Reported measurements

According to lab measurements, AlCl3(H2O)6 (298 K) has a formation enthalpy of -641.1 kcal/mol.
In the laboratory, NaI (298 K) shows a formation enthalpy of -69.5 kcal/mol.